{"formula": "Na2PdF6 (powder, hexagonal)", "source": "measured", "unit cell": "a = 9.23 Å"}
{"formula": "Cr7C3 (complex hexagonal, 298 K)", "source": "measured", "unit cell": "a = 13.98 Å, c = 4.52 Å"}
{"formula": "Al8C7Si (P63/mmc, hexagonal)", "source": "measured", "unit cell": "a = 3.31 Å, c = 19.24 Å"}
{"formula": "ZrO2 (powder, monoclinic, spray-dried powder also containing free Y2O3)", "source": "measured", "unit cell": "b = 5.2 Å"}
{"formula": "SrHg (Pm-3m, CsCl type)", "source": "measured", "unit cell": "a = 3.93 Å"}
{"formula": "Tl2(B4O6(OH)2)(H2O)2 (orthorhombic)", "source": "measured", "unit cell": "a = 10.91 Å, b = 9.76 Å, c = 9.45 Å"}
{"formula": "Fe0.9Al1.1GeO5 (powder, andalusite, 298 K)", "source": "measured", "unit cell": "a = 8.05 Å, b = 8.18 Å, c = 5.78 Å"}
{"formula": "AlP (F-43m, zincblende)", "source": "measured", "unit cell": "a = 5.43 Å"}
{"formula": "Na0.33TiS2 (powder)", "source": "measured", "unit cell": "a = 3.41 Å, c = 38.2 Å"}
{"formula": "SrH2 (orthorhombic)", "source": "measured", "unit cell": "a = 6.36 Å, b = 7.34 Å, c = 3.88 Å"}
{"formula": "Fe6Sc29 (Pm-3)", "source": "measured", "unit cell": "a = 14.36 Å"}
{"formula": "KAl3Si3O10(OH)2 (muscovite)", "source": "measured", "unit cell": "a = 5.2 Å, b = 9 Å, c = 20 Å"}